formula	core-level binding energy (measured) [eV]
Au (film, 4f7/2, for Au)	84.25
Ca12Al14O33 (amorphous, 2p1/2, C12A7 glass, for Ca)	350.7
C3N4 (powder, graphitic, 1s, sp2 ring nitrogen C-N-C, contamination C 1s at 284.8 eV, for N)	398.8